Experimental results

| composition | bond length [Å], measured |
|---|---|
| Cs2LuNb6Cl17O (mean within Nb6 cluster, for Nb-Nb) | 2.916 |
| TiO2 (P42/mnm, rutile, four equal bonds of MX6 octahedron, for Ti-O, 15 K) | 1.9459 |